Laboratory data

## Hf (hexagonal)
Experimental results
unit cell: a = 3.21 Å, c = 5.09 Å

## AlPO4 (P6422, high-quartz, high-temperature form)
Experimental results
unit cell: a = 5.029 Å, c = 11.05 Å

## Nd1.1088Fe4B4 (rare-earth sublattice subcell of composite structure, 298 K)
Experimental results
unit cell: c = 3.524 Å

## Al2S3 (approximately B4, subcell, superstructure present)
Experimental results
unit cell: a = 3.7 Å, c = 5.94 Å

## C28Sr(NH3)4 (graphite intercalation compound, stacking repeat distance)
Experimental results
unit cell: c = 9.87 Å

## Sc4Ba3O9 (hexagonal)
Experimental results
unit cell: a = 5.794 Å, c = 23.74 Å

## La2O3 (Ia-3, powder, cubic, minority phase in V-Fe-Ti-Cr-La alloy, 3 at% La, 298 K)
Experimental results
unit cell: a = 11.329 Å

## Ca10Mg2Al4Si9O34(OH)4 (S2_3)
Experimental results
unit cell: a = 15.66 Å, c = 11.85 Å